Reported measurements

PbTe (Fm-3m, NaCl-type, density-of-states) by measurement -> hole mass 0.053 m_e
Pb0.7Sn0.3Te (Fm-3m, 1.3e+17 carriers per cm³, NaCl type, at Fermi level, not band edge, transverse, 4.2 K) by measurement -> hole mass 0.0115 m_e
PbTe (average over x, y, z directions, 300 K) by measurement -> hole mass 0.2 m_e
InAs (F-43m, zincblende, 300 K) by measurement -> hole mass 0.41 m_e